composition, source, density [g/cm³]
N2 (solid), measured, 1.027
"GaMnSb (tetragonal, metastable, synthesised at 6 GPa from 1:1 GaSb and Mn)", measured, 7.4